Experimental results

Experiment gives KI (at 656.3 nm) a refractive index of 1.6569.